Reported measurements

| formula | bond length [Å], experimental |
|---|---|
| CuIr2S4 (Fd-3m, cuproiridsite, tetrahedral site, for Cu-S) | 2.3 |
| OsO2 (P42/mnm, rutile, metal-metal distance along octahedral chain, for Os-Os) | 3.2 |
| K2S (for K-S) | 3.2 |
| UBe13 (Fm-3c, NaZn13 type, shortest Be(II) to Be(II), for Be-Be, 10 K) | 2.2 |
| RbCl (for Rb-Cl) | 3.3 |
| TiO (Fm-3m, NaCl type, nearest cation-cation distance; usually many vacancies on both sublattices, for Ti-Ti) | 2.9 |
| PtSb (P63/mmc, NiAs type, for Pt-Sb) | 2.8 |
| K2NbOF5 (F cis to oxo ligand, for Nb-F) | 1.8 |
| AgCl (for Ag-Cl) | 2.8 |
| Sb2Te3 (longer bond, to central Te(II) layer, for Sb-Te) | 3.2 |
| AuSe (C2/m, β, Au(III) site, for Au-Se) | 2.5 |
| NaCl (for Na-Cl) | 2.8 |